Band gap
- LiLa3SnS7: 2.4 eV
- CsSnI2Br: 1.4 eV
- CePt2Sn2: 0 eV
- SiSn2S4: 2.0 eV